Experimental results

composition & method & thermal conductivity [W/(m K)] \\
\hline
ZrSiO4 (I41/amd, zircon, 1273 K) & experiment & 3.5 \\
Pt (273 to 373 K) & experiment & 71 \\
C (graphite, 373 K) & experiment & 180 \\
CoSi (thermoelectric material) & experiment & 19 \\
Ag (293 K) & experiment & 406 \\
SiO2 (α-quartz, along c, 350 K) & experiment & 8.8 \\
KH2PO4 & experiment & 1.3 \\
Cu (oxygen-free, 99.95% Cu, 293 to 373 K) & experiment & 397 \\
V (77 K) & experiment & 23 \\
Tm (hcp, 293 K) & experiment & 17 \\
CaCO3 (R-3c, calcite, along c, 323 K) & experiment & 3.4 \\
Al0.17Ga0.83N (film, cross-plane, 65 nm thick film, 300 K) & experiment & 9.7 \\
Re (P63/mmc, hcp, 300 K) & experiment & 48 \\
Al2O3 (ceramic, commercial sintered alumina, 99.7 wt% Al2O3, density 3.88, 473 K) & experiment & 21 \\
Ni (commercial purity, 99.0% min, 373 K) & experiment & 84 \\
Ti5O (300 to 1100 K) & experiment & 4 \\
CaTiSiO5 (sphene) & experiment & 2.3 \\
(Al0.5Ga0.5)0.525In0.475P (298 K) & experiment & 6 \\
U (α, 298 K) & experiment & 25 \\
MgAl2O4 (spinel, 422 K) & experiment & 9.5 \\
BeO (ceramic, 99% purity ceramic, 298 K) & experiment & 230 \\
Y2O3 (373 K) & experiment & 14 \\
Bi2S3 (Pnma, polycrystal, total, doped with 0.5 wt% SnCl4, 323 K) & experiment & 1 \\
SiO2 (amorphous, fused quartz, 873 K) & experiment & 2.3 \\
ThO2 (density 9110 kg/m3, 300 K) & experiment & 13 \\
SiO2 (amorphous, silica glass, fiber material) & experiment & 1.4 \\
Pu (α, 373 K) & experiment & 6.6 \\
Si (573 K) & experiment & 66 \\
CuGe2P3 (300 K) & experiment & 3.8 \\
SiO2 (quartz, in the basal plane, 100 K) & experiment & 21 \\
Al (under normal conditions) & experiment & 237 \\
VN0.75 (1273 K) & experiment & 16 \\